Values from experiment

| composition | Vickers hardness [kgf/mm²], experimental |
|---|---|
| Fe0.927Al0.073 (polycrystal, α (ferrite), recrystallised 3 h at 973 K, 25 gf load) | 173 |
| CrB2 | 2250 |
| FeB (microhardness of phase grains in Fe-B alloy) | 1900 |
| W2C (hexagonal) | 2000 |
| Ti72.0Fe18.9Cr7.1Ni2.0 (Im-3m, β-Ti, bcc, layer in diffusion bond) | 570 |
| BN (F-43m, cubic, load 50-1000 g) | 7000 |
| HfC (cubic) | 2913 |
| Mg (polycrystal, microhardness, stir cast, 99.8% purity) | 51.4 |
| BN (cubic, microhardness) | 4700 |
| Al0.4CoCrFeNi | 105 |
| NiS (millerite, perpendicular to elongation) | 348 |
| Mo0.978Ta0.022 (300 K) | 186 |
| CaAl2O4 (monoclinic) | 930 |
| Pd77.5Ni6Si16.5 (amorphous) | 460 |
| NbC | 2050 |
| Fe3C (cementite, approximate) | 1300 |
| Al2O3 ((1012) face) | 2177 |
| Cu0.656Zn0.344 (polycrystal, annealed commercial brass) | 65 |
| Ta | 70 |
| Co (99.9% Co, 1173 K) | 22 |
| Mo2C (P63/mmc, hexagonal close-packed L'3, 100 g load) | 1479 |
| Si3N4 (P31c, (001) face, α, HV 0.3) | 2782 |
| W ((111) face, 100 g load, zone melted) | 396 |
| CeB6 | 3140 |